Experimental results

In the laboratory, Be (293 K) shows a longitudinal speed of sound of 12890 m/s. In the laboratory, Bi2Sr2CaCu2O8 (ceramic, Bi2212, highly textured, along c, 290 K) shows a longitudinal speed of sound of 2670 m/s. In the laboratory, Ag (Fm-3m, fcc, 293 K) shows a longitudinal speed of sound of 3640 m/s. In the laboratory, Zn (from measured elastic properties) shows a longitudinal speed of sound of 4170 m/s. According to lab measurements, Be (P63/mmc, hcp, 293 K) has a longitudinal speed of sound of 12720 m/s. In the laboratory, K0.8Na0.2NbO3 (orthorhombic, [001]c-poled multidomain, c33D mode, along [001]) shows a longitudinal speed of sound of 7700 m/s. In the laboratory, C (Fd-3m, diamond, along [110]) shows a longitudinal speed of sound of 18100 m/s. According to lab measurements, AlN (piezoelectric thickness mode, along c) has a longitudinal speed of sound of 10400 m/s. According to lab measurements, Co (polycrystal, hcp) has a longitudinal speed of sound of 5798 m/s. In the laboratory, LiNbO3 (along normal to Y+30° cut) shows a longitudinal speed of sound of 7400 m/s. In the laboratory, LiNbO3 (along c, 298 K) shows a longitudinal speed of sound of 7308 m/s. According to lab measurements, Au (isotropic, derived from tabulated elastic moduli) has a longitudinal speed of sound of 3240 m/s. According to lab measurements, TeO2 (amorphous, 298 K) has a longitudinal speed of sound of 3403 m/s. In the laboratory, Zn (rolled, 293 K) shows a longitudinal speed of sound of 4187 m/s. In the laboratory, LiNbO3 (R3c, congruent composition, along c) shows a longitudinal speed of sound of 7332.8 m/s. According to lab measurements, CaMg(CO3)2 (dolomite, average for the mineral) has a longitudinal speed of sound of 7500 m/s. According to lab measurements, Mg has a longitudinal speed of sound of 5790 m/s. In the laboratory, LiNbO3 (R3c, Z-cut, longitudinal mode, along c) shows a longitudinal speed of sound of 7320 m/s. In the laboratory, Mo (Im-3m, bcc, 298 K) shows a longitudinal speed of sound of 6370 m/s. In the laboratory, Al2O3 (sapphire, along c) shows a longitudinal speed of sound of 11150 m/s. According to lab measurements, Al2O3 (along a) has a longitudinal speed of sound of 11130 m/s. According to lab measurements, Cr2GeC (211 MAX phase) has a longitudinal speed of sound of 6300 m/s. In the laboratory, GaPO4 (X-cut, thickness extension mode, along a) shows a longitudinal speed of sound of 4356 m/s. In the laboratory, ZrMo2 (Fd-3m, polycrystal, C15 Laves, sample with 5% Mo, 0.7% porosity) shows a longitudinal speed of sound of 5733 m/s. In the laboratory, In (from elastic constants and density, along [100]) shows a longitudinal speed of sound of 2495 m/s. In the laboratory, Cu (annealed) shows a longitudinal speed of sound of 4759 m/s. In the laboratory, Fe3Al2(SiO4)3 (almandine, average over crystal directions, 298 K) shows a longitudinal speed of sound of 8510 m/s. According to lab measurements, LiNbO3 (along 36° rotated y) has a longitudinal speed of sound of 7300 m/s. According to lab measurements, Zn4Si2O7(OH)2(H2O) (hemimorphite, near b-c plane; along = direction cosines, along [-0.003,-0.268,0.964], 298 K) has a longitudinal speed of sound of 5732 m/s. In the laboratory, H2O (P63/mmc, polycrystal, ice Ih, 260 K) shows a longitudinal speed of sound of 3900 m/s. In the laboratory, Al (Fm-3m, fcc, 298 K) shows a longitudinal speed of sound of 6200 m/s. According to lab measurements, Be (298 K) has a longitudinal speed of sound of 12900 m/s.